Reported measurements

By experiment, one obtains for Pt (99.99+% pure, 300 K) a density of 21.4 g/cm³. Measurements on Si (Fd-3m, diamond, 298 K) yield a density of 2.325 g/cm³. By experiment, one obtains for FeTiO3 a density of 4.72 g/cm³. By experiment, one obtains for Cs0.3V2O5 (hexagonal) a density of 3.45 g/cm³. Measurements on Tl2GeTe5 (P4/mbm, tetragonal) yield a density of 7.34 g/cm³. By experiment, one obtains for Co2SiO4 (300 K) a density of 4.706 g/cm³. By experiment, one obtains for La(UO2)2(VO4)(V2O7) (P212121, X-ray density) a density of 5.276 g/cm³. By experiment, one obtains for BaO (Fm-3m, halite type) a density of 6.02 g/cm³. By experiment, one obtains for AgI (iodyrite, printed as specific gravity) a density of 5.69 g/cm³. By experiment, one obtains for (Mg0.61Fe0.36Ca0.03)3Al2Si3O12 (garnet) a density of 3.73 g/cm³. By experiment, one obtains for Pb5(CrO4)2(PO4)2(H2O) (embreyite) a density of 6.45 g/cm³. By experiment, one obtains for NbC (Fm-3m, rock salt (B1), precipitated from metal bath) a density of 7.82 g/cm³. Measurements on Cu(NH4)2Cl4(H2O)2 (298 K) yield a density of 1.993 g/cm³. By experiment, one obtains for (Ni(OH)2)4NiO(OH) (powder, rhombohedral, C19 (CdCl2) related, 293 K) a density of 2.95 g/cm³. Measurements on TlNO3 yield a density of 5.6 g/cm³. By experiment, one obtains for SiC (β, face-centered cubic, X-ray density) a density of 3.22 g/cm³. Measurements on CsClO3 yield a density of 3.57 g/cm³. By experiment, one obtains for Mg(MnO4)2(H2O)6 (Pmn21) a density of 2.18 g/cm³. Measurements on AuCl (293 K) yield a density of 7.8 g/cm³. By experiment, one obtains for LiNH2 a density of 1.17 g/cm³. By experiment, one obtains for CsH2AsO4 a density of 3.53 g/cm³. Measurements on SrAlF4(OH)(H2O) (C2/c, acuminite, measured specific gravity) yield a density of 3.295 g/cm³. By experiment, one obtains for Ba(BrO3)2(H2O) a density of 3.95 g/cm³. By experiment, one obtains for LiBaF3 (Ce,K,Rb-doped scintillator, 6Li-enriched) a density of 5.3 g/cm³.